Si3N4 (amorphous, at 206.6 nm) | measured | extinction coefficient 0.102
Rh (at 660 nm) | measured | extinction coefficient 5.31
TiO2 (film, at 515 nm, evaporated from TiO, ionized oxygen, absorption only) | measured | extinction coefficient 0.00055
Fe (at 589 nm, 300 K) | measured | extinction coefficient 3.34
SiO (amorphous, at 413.3 nm) | measured | extinction coefficient 0.1211
Na (film, at 404.7 nm, vacuum deposited) | measured | extinction coefficient 1.56
TiN0.6C0.4 (at 650 nm) | measured | extinction coefficient 2.25
Pb (film, at 10000 nm, 293 K) | measured | extinction coefficient 37.4
ZrO2 (film, at 515 nm, reactively evaporated, ionized oxygen, absorption only) | measured | extinction coefficient 0.00018
CdTe (film, at 400 nm, evaporated layer) | measured | extinction coefficient 1
Mo (at 175 nm, bulk sample) | measured | extinction coefficient 3.02
HfO2 (film, at 633 nm, ion-beam sputtered, substrate at 200 C, 650 V, 600 mA) | measured | extinction coefficient 0.000132